Values from experiment

formula & method & activation energy of diffusion [kcal/mol] \\
\hline
Tl (P63/mmc, α, hcp, for Tl, in the basal plane, 422 to 500 K) & experiment & 22.6 \\
Pb (150 C to melting point, for Cd) & experiment & 21.2 \\
Bi2O3 (polycrystal, for Bi, 983 to 1053 K) & experiment & 66 \\
Ta (for Ta, 1523 to 2473 K) & experiment & 98.7 \\
Pd0.5Ag0.5 (for T) & experiment & 8.4 \\
Fe (Fm-3m, fcc, interstitial diffusion, for H) & experiment & 10.3 \\
Ta (chemical diffusion, 0-1.13 at% O, for O, 973 to 1673 K) & experiment & 26.7 \\
Fe (Im-3m, polycrystal, δ, for P, 1643 to 1733 K) & experiment & 55 \\
Cd (P63/mmc, hcp, average of parallel and perpendicular to c, for Cd) & experiment & 18.5 \\
Ca0.15Zr0.85O1.85 (15 mol% CaO stabilized, for O, 973 to 1373 K) & experiment & 28.1 \\
W (α, chemical diffusion, 5 at% Ru, from highest temperatures, for Ru, 1573 to 2298 K) & experiment & 93.5 \\
Zr (polycrystal, β, for Rb, 1153 to 1303 K) & experiment & 36.7 \\
Pu (polycrystal, δ, for Co, 617 to 699 K) & experiment & 12.7 \\
Ti (polycrystal, β, second of two listed Arrhenius terms, for Mn, 1173 to 1873 K) & experiment & 58 \\
NiO (for Ni, 1573 to 1973 K) & experiment & 53.5 \\
Ni0.927Ti0.073 (for Fe, 1223 to 1523 K) & experiment & 68.6 \\
Fe0.9844Si0.0156 (14C tracer, for C, 773 to 1073 K) & experiment & 26 \\
Fe0.8185Mn0.1815 (polycrystal, for Mn, 983 to 1573 K) & experiment & 62.5 \\
Zr (α, for O, 673 to 873 K) & experiment & 51.8 \\
Fe0.396Ni0.604 (γ, 0-0.1 wt% C, for C, 1123 to 1373 K) & experiment & 34.67 \\
Pr (P63/mmc, polycrystal, dhcp, for Co, 885 to 1039 K) & experiment & 16.4 \\
Na2Ca2Si3O9 (polycrystal, devitrified glass, possible residual glass, for Na, 773 to 1173 K) & experiment & 29.9 \\
Co0.6964Ni0.301Si0.0026 (for Co, 1321 to 1519 K) & experiment & 67 \\
Fe0.5Ni0.5 (polycrystal, for Ni, 1286 to 1508 K) & experiment & 77.1 \\